Laboratory data

[lab-measured] MnO(OH) (feitknechtite (β), tetragonal): unit cell = c = 4.62 Å
[lab-measured] CoGe2 (tetragonal): unit cell = a = 5.68 Å, c = 10.81 Å